Laboratory data

formula, source, bond length [Å]
NaClO3 (for Cl-O), experimental, 1.48
"CaB3O4(OH)3(H2O) (P21, colemanite, ferroelectric, water B, O9B-H99B, for O-H)", experimental, 1
"Rb2Cu(SO4)2(H2O)6 (Tutton salt, Cu-O(9), shortest bond, for Cu-O, 298 K)", experimental, 1.957
"La0.7Ba0.3MnO3 (R-3c, polycrystal, rhombohedral perovskite, mean Mn-O distance, for Mn-O)", experimental, 1.959
"Gd4Cl3I3C2 (C2 units assigned as ethanide (C2 6-), for C-C)", experimental, 1.44
"ZnS (P63mc, wurtzite, for Zn-S)", experimental, 2.333
"Fe90Zr10 (amorphous, as-quenched, shorter of two fitted subshells, for Zr-Zr, 298 K)", experimental, 3.04
"SrPt(CN)4(H2O)3 (intra-chain Pt-Pt stacking distance, for Pt-Pt)", experimental, 3.09
"Cd2Ge7O16 (P-4b2, mean, tetrahedral Ge, for Ge-O)", experimental, 1.74
"SrMgF4 (Cmcm, for Mg-F)", experimental, 2.042
"Na2CrOH(CrO4)2 (P21/m, shortest Cr-O, tetrahedral Cr(VI) site, for Cr-O)", experimental, 1.587
"CaTaO2N (Pnma, powder, orthorhombic perovskite, mixed O/N site, shortest two of six bonds, for Ta-(O,N))", experimental, 2.02
"BaFe12O19 (P63/mmc, magnetoplumbite, Ba-O(5), for Ba-O)", experimental, 2.865
"Na6Pd(SO3)4(H2O)2 (I41/a, tetragonal, second of two independent anions, for Pd-S)", experimental, 2.341
"Fe4Ti3SbO13(OH) (shortest Sb(III)-O distance, for Sb-O)", experimental, 2.006
"Al2Be3Si6O18 (mean Si-O distance in the silicate tetrahedra, for Si-O)", experimental, 1.606
"In2FeS4 (spinel, for In-S)", experimental, 2.57
"Hf3Ni2Si3 (Cmcm, orthorhombic, for Si-Si)", experimental, 2.37
"ThCl4 (I41/amd, β, shorter of two Th-Cl distances, for Th-Cl)", experimental, 2.72
"CdI2 (P-3m1, CdI2 type, for Cd-I)", experimental, 2.98
"Nd2(SO4)3(H2O)8 (to O(1), one of eight Nd-O, for Nd-O)", experimental, 2.447
"CrCl2 (rutile type, other two of the six M-X bonds, for Cr-Cl)", experimental, 2.903
"CaIn2 (P63/mmc, CaIn2 type, for Ca-In)", experimental, 3.24
"Ca2PO4Cl (Pbcm, average, Ca on C2 site, for Ca-Cl)", experimental, 2.81